{"formula": "BaIr0.36Mn0.64O3 (R-3m, 9-layer perovskite)", "source": "lab-measured", "unit cell": "a = 5.709 Å, c = 21.319 Å"}
{"formula": "Bi1.84Pb0.34Sr1.91Ca2.03Cu3.06O10 (ceramic, Bi-2223 (110 K phase), tetragonal, nominal starting composition, oxygen content not determined)", "source": "lab-measured", "unit cell": "a = 5.396 Å, c = 37.18 Å"}
{"formula": "Mg2Ge (Fm-3m, CaF2 type)", "source": "lab-measured", "unit cell": "a = 6.36 Å"}
{"formula": "RbSbF6 (TlSbF6 type)", "source": "lab-measured", "unit cell": "a = 7.64 Å, c = 7.8 Å"}
{"formula": "CaAl2Si7O18(H2O)7 (stellerite)", "source": "lab-measured", "unit cell": "a = 13.599 Å, b = 18.222 Å, c = 17.863 Å"}
{"formula": "NiIn2S4 (Fd-3m, inverse spinel)", "source": "lab-measured", "unit cell": "a = 10.485 Å"}
{"formula": "ZnS (286 K)", "source": "lab-measured", "unit cell": "a = 5.423 Å"}
{"formula": "BaBiO3 (P-42m, tetragonal)", "source": "lab-measured", "unit cell": "a = 4.364 Å"}